In the laboratory, CrMnFeCoNi (fcc, tracer diffusion, for Co) shows an activation energy of diffusion of 270 kJ/mol.

According to lab measurements, Au (for Au, 1100 to 1300 K) has an activation energy of diffusion of 177 kJ/mol.

According to lab measurements, Fe (fcc, for Ni) has an activation energy of diffusion of 280 kJ/mol.

In the laboratory, Ca2Mg0.5AlSi1.5O7 (melilite, for O, 973 to 1573 K) shows an activation energy of diffusion of 140.2 kJ/mol.

According to lab measurements, CaF2 (Fm-3m, fluorite, 4He, natural mineral, for He) has an activation energy of diffusion of 128 kJ/mol.

According to lab measurements, Zr (Im-3m, polycrystal, β, for Ta, 1173 to 1473 K) has an activation energy of diffusion of 113 kJ/mol.

In the laboratory, Ag (fcc, second term of two-exponential fit, for Ag, 594 to 994 K) shows an activation energy of diffusion of 218.1 kJ/mol.

In the laboratory, Fe (Fm-3m, γ, approximate value, for Fe) shows an activation energy of diffusion of 270 kJ/mol.